Values from experiment

formula & method & optical gap [eV] \\
\hline
CaTiO3 (Pnma, orthorhombic perovskite, layer about 100 um thick, optical transmittance) & experiment & 3.95 \\
CoP3 (298 K) & experiment & 0.45 \\
Bi2MoO6 (Pca21, powder, γ, hydrothermal at pH 13, micrometre-sized crystallites, UV-vis diffuse reflectance) & experiment & 2.51 \\
Cu2O (film, undoped, SILAR-grown) & experiment & 1.8 \\
Bi7O9I3 (powder, microspheres with fewer oxygen vacancies, UV-vis diffuse reflectance) & experiment & 1.84 \\
ZnO (P63mc, film, wurtzite, RF sputtered in Ar/O2, annealed in N2 at 800 C, optical transmission) & experiment & 3.34 \\
InSe (hexagonal, fundamental absorption edge, infrared transmission, 300 K) & experiment & 1.2 \\
MoSe2 (film, magnetron-sputtered film, optical absorption) & experiment & 1.06 \\
GaN (film, ultrathin printed film, about 4 nm thick, UV-Vis absorption) & experiment & 3.3 \\
Mo0.8W0.2S2 (monolayer, band-gap emission energy, mechanically exfoliated monolayer, photoluminescence) & experiment & 1.82 \\
Cu0.66Cr1.33O2 (film, delafossite, Cu-deficient, CVD) & experiment & 3.22 \\
In2O3 (film, undoped, direct transition, Tauc plot) & experiment & 4.1 \\
SnO2 (P42/mnm, film, rutile, Y-doped, hydrothermal nanosheet film, UV-vis absorption) & experiment & 3.7 \\
InN (film, 8e+18 carriers per cm³, MBE-grown, raised by high background electron density (Burstein-Moss), optical absorption/reflectance) & experiment & 0.7 \\
NbO2F (powder, ReO3-type, diffuse reflectance) & experiment & 3.1 \\
Ge15Sb15Te70 (amorphous, film, indirect transitions, nominal composition, thickness dependent, optical transmission) & experiment & 0.73 \\